Values from experiment

When Mg2Al4Si5O18 (ceramic, cordierite) is measured, the thermal conductivity is 3.1 W/(m K).
Researchers measured Al2O3 (substrate) and found that its thermal conductivity is 33 W/(m K).
When Mg2SiO4 (ceramic, forsterite, approximate typical value) is measured, the thermal conductivity is 3 W/(m K).
Researchers measured Cd (mean over 0-100 C, 273 to 373 K) and found that its thermal conductivity is 103 W/(m K).
Researchers measured Mg (P63/mmc, hcp, 373 K) and found that its thermal conductivity is 149 W/(m K).
When Ti (commercially pure, grade 1, 298 K) is measured, the thermal conductivity is 16 W/(m K).
Researchers measured ZnO (ceramic, corrected to zero porosity, 473 K) and found that its thermal conductivity is 17 W/(m K).
Researchers measured Mg and found that its thermal conductivity is 156 W/(m K).
When Ti (P63/mmc, α (hcp), 298 K) is measured, the thermal conductivity is 17 W/(m K).
When TiO2 (typical value, 373.2 K) is measured, the thermal conductivity is 7.4 W/(m K).
When MgO (373 K) is measured, the thermal conductivity is 36 W/(m K).
When Au0.979Co0.021 (cold-drawn, 100 K) is measured, the thermal conductivity is 24 W/(m K).
When SiO2 (amorphous, quartz glass fibre, 99.9% pure) is measured, the thermal conductivity is 1.4 W/(m K).
Researchers measured SiC (CVD) and found that its thermal conductivity is 200 W/(m K).
When Ba2NaNb5O15 (298 K) is measured, the thermal conductivity is 3.4 W/(m K).
Researchers measured AlN (ceramic, microwave sintered 2000 °C, 5 wt% Y2O3 sintering aid, about 97% dense) and found that its thermal conductivity is 132 W/(m K).